Laboratory data

Experiment gives Si (interstitial, for K) an activation energy of diffusion of 0.76 eV.
Experiments find that NaCl (saturation value, fully associated complexes, for Pb, 621 to 826 K) has an activation energy of diffusion of 0.98 eV.
Experiments find that Ta (for O, 423 to 623 K) has an activation energy of diffusion of 1.1838 eV.
Experiment gives Ge (for Ge) an activation energy of diffusion of 3.09 eV.
Experiments find that ThO2 (Fm-3m, fluorite, for Th) has an activation energy of diffusion of 6.5 eV.
Experiments find that Si (for He, 773 to 1373 K) has an activation energy of diffusion of 0.58 eV.
Experiment gives Na2.5(SO4)0.5(PO4)0.5 (polycrystal, high-temperature rotor phase, for Na) an activation energy of diffusion of 0.3 eV.
Experiment gives Ti (beta, commercial-purity Ti, for Cr, 1198 to 1473 K) an activation energy of diffusion of 1.5308 eV.